Measured properties

compound & method & Curie temperature [K] \\
\hline
Zn0.94Mn0.06GeP2 & experiment & 312 \\
NiCr0.7Fe1.3O4 (ceramic, nanocrystalline) & experiment & 690.71 \\
LaBaCo2O5.5 (ordered oxygen-deficient perovskite, paramagnetic to ferromagnetic-like (canted) transition; antiferromagnetic at lower temperature) & experiment & 326 \\
GdAl2 & experiment & 171 \\